compound	diffusion coefficient (experimental) [cm²/s]
La2Ni0.9Co0.1O4 (K2NiF4 type, tracer diffusion, 0.2 bar O2, oxygen-excess, for O, 973 K)	2e-08
Fe (Armco iron, gas carburizing, for C, 1073 K)	1.5e-08
Si (intrinsic silicon, for P, 1173 K)	7.6e-16
Cu0.97Sn0.03 (polycrystal, for Sn, 1089 K)	2e-09
La2NiO4 (K2NiF4 type, tracer D*, oxygen-excess (4+delta), for O, 973 K)	7e-08
Si (intrinsic, inert Ar anneal, for P, 1273 K)	1.32e-14
NaCl (for Cl, 923 K)	7.25e-11
SiC (effective diffusion coefficient, for N, 2723 K)	5e-12
Si (for As, 1429 K)	1e-13
Ag (8.3 at% Zn, for Zn, 1023 K)	4.6e-09
Nb0.95W0.05 (polycrystal, for Zr, 2680 K)	3.28e-08
Fe (with 2.2 at% C, for C, 1463 K)	1.88e-06
Fe0.62Mn0.38 (γ, intrinsic diffusion coefficient in alloy, for Mn, 1363 K)	1.55e-11
Si (for B, 1573 K)	1.6e-11
Pb (for Pb, 511 K)	8.4e-12
Fe (Im-3m, α, dilute solid solution, for Cu, 1073 K)	1.1e-12
SiC (effective, slow branch, for Be, 2573 K)	1e-09
KAlSi3O8 (orthoclase, natural Or94 grains in alkali salt fluid, cylindrical model, for K, 1073 K)	2e-13
Al (for Zn, 773 K)	2e-09
Ge (for Cu, 1173 K)	3e-05
La0.3Ce0.35Zr0.35O2 (fluorite, bulk, oxygen-deficient, Pt-loaded catalyst, for O, 973 K)	4e-15
Fe0.91O (wüstite, self-diffusion (tracer) coefficient, for Fe, 1273 K)	3.6e-08
Be (for Au, along c, 938 K)	1.5e-12
Si (for P, 1323 K)	1.2e-13
Cu2S (self-diffusion, for Cu, 673 K)	9e-06
Ag (lattice diffusion, for Sb, 750 K)	1.2e-12
SiC (4H, effective diffusion coefficient, for N, 2723 K)	5e-12
Si (amorphous, for B, 603 K)	2e-16
Si (amorphous, film, hydrogenated a-Si:H, glow discharge deposited, for Pd, 453 K)	3e-15
Cu0.74Zn0.26 (alpha brass, chemical interdiffusion, for Zn, 1023 K)	6.1e-09
Ge (for Cu, 1073 K)	8e-05
Bi (for Bi, along c, 531 K)	2e-16